Experiments find that BaMg(CO3)2 (R32, norsethite, hexagonal axes) has a unit cell of a = 5.02 Å, c = 16.77 Å. Experiment gives Ge (face centered cubic) a unit cell of a = 5.66 Å. Experiments find that Cu(N3)2 has a unit cell of a = 9.08 Å, b = 13.45 Å, c = 3.08 Å. Experiments find that La2Co1.7 (incommensurate composite structure, C2/m(α0γ), La subsystem (average) cell of modulated composite, 378 K) has a unit cell of a = 8.48 Å, b = 4.89 Å, c = 4.33 Å. Experiment gives Ho2(WO4)3 a unit cell of a = 7.58 Å, b = 11.28 Å, c = 11.26 Å. Experiments find that Pr5Fe2B6 (R-3m, 298 K) has a unit cell of a = 5.45 Å, c = 24.04 Å. Experiments find that VF5 (VF5 type) has a unit cell of a = 5.4 Å, b = 16.72 Å, c = 7.53 Å. Experiment gives Ga(OH)3 (söhngeite) a unit cell of a = 7.47 Å. Experiment gives BaNdSn2S6 (orthorhombic) a unit cell of a = 4.01 Å, b = 19.76 Å, c = 11.84 Å. Experiment gives Na6K2(Al6Si6O24)(SO4)(H2O)2 (pitiglianoite, hexagonal supercell) a unit cell of a = 22.23 Å. Experiment gives Mg14Nd2Y (β, fcc, precipitate in Mg alloy) a unit cell of a = 22.23 Å. Experiments find that TlF (orthorhombic, deformed NaCl type) has a unit cell of a = 5.18 Å, b = 5.5 Å, c = 6.08 Å.